Experimental results

composition, source, Young's modulus [GPa]
"Al (fcc, along [110])", experimental, 72.6
"NaCl (polycrystal, cubic, polycrystal average from single-crystal data, 293 K)", experimental, 38
Ni (Fm-3m), experimental, 197
Cu (oxygen-free copper), experimental, 115
Ag (along [110]), experimental, 82
MgO ((100) cleavage), experimental, 250
BeO (listed as reinforcing material), experimental, 400
SiC (ceramic), experimental, 435
Cu (rounded engineering value), experimental, 120
"Ta (annealed, gas-free)", experimental, 177
"Pd (polycrystal, pure, cast, 291 K)", experimental, 112.6
"Si (derived from measured elastic constants, along [111], 298 K)", experimental, 187